Experimental results

formula, source, unit cell
FeZn13 (ζ), experimental, "a = 13.424 Å, b = 7.608 Å, c = 5.061 Å"
"Na2.6Zr2Si1.6P1.4O12 (powder, monoclinic NASICON)", experimental, "a = 15.581 Å, b = 8.996 Å, c = 9.214 Å"
"LaNa(MoO4)2 (I41/a, scheelite type)", experimental, "a = 5.33 Å, c = 11.7 Å"
NaScBP2O6(OH)3(HO)PO3 (monoclinic), experimental, "a = 5.001 Å, b = 12.427 Å, c = 15.834 Å"